Laboratory data

DyCl2 (orthorhombic) | measured | unit cell b = 6.76 Å, c = 7.06 Å
ZrMo2 (Fd-3m, C15) | measured | unit cell a = 7.588 Å